composition	unit cell (lab-measured)
HgSb4S8 (livingstonite, triclinic cell)	a = 7.665 Å, b = 10.842 Å, c = 3.998 Å
Sr3Ce(PO4)(CO3)3 (daqingshanite-(Ce), trigonal)	a = 10.058 Å, c = 9.225 Å
AlN (P63mc, wurtzite)	a = 3.113 Å
GaU (oC32)	a = 9.4 Å, b = 7.6 Å, c = 9.42 Å
Cu7.46GeSe5.46I0.54 (cubic)	a = 10.376 Å
Cu7.49SiS5.49I0.51 (cubic)	a = 9.897 Å
Zr (Im-3m, β (A2, cI2), 1135 K)	a = 3.609 Å
MnAl2Si2O6(OH)4 (carpholite)	a = 13.86 Å, b = 20.13 Å, c = 5.12 Å
AgIn2 (tetragonal)	a = 6.869 Å, c = 5.604 Å
ThP0.75 (Fm-3m, NaCl type)	a = 5.818 Å
BaSnS2 (monoclinic)	a = 6.092 Å, b = 12.162 Å, c = 6.246 Å
AlFeO3	a = 8.6 Å, b = 9.25 Å, c = 4.97 Å
MgMn2O4 (spinel, face-centred spinel cell)	a = 8.07 Å
Gd2O3 (cubic, precipitate in Ti alloy)	a = 10.812 Å
Ir3Si4 (powder, Rh3Si4 type)	b = 3.698 Å
Gd6MnSi2S14	a = 9.95 Å, c = 5.64 Å
(NH4)3ScF6 (Fm-3m, α, cubic, high-temperature)	a = 9.26 Å
Sn2P2S6 (phase II (monoclinic, ferroelectric), Pn setting)	a = 9.378 Å, b = 7.488 Å, c = 6.513 Å
BaSO4 (barite, 1308 K)	a = 9.075 Å, b = 5.582 Å, c = 7.258 Å
CsPbBi3Se6 (β, hexagonal)	a = 4.213 Å, c = 25.22 Å
Ce0.6Y0.4PdAl (P-62m, ZrNiAl type, phase 2 of two coexisting isostructural phases, nominal composition, 298 K)	a = 7.183 Å, c = 4.168 Å
Au4Mn (I4/m, Ni4Mo type, ordered)	a = 6.446 Å, c = 4.04 Å
AgMo6Te6 (monoclinic)	a = 17.45 Å, b = 4.585 Å, c = 9.129 Å
Zr(Al0.5Co0.5)2 (P63/mmc, C14)	a = 5.125 Å, c = 8.256 Å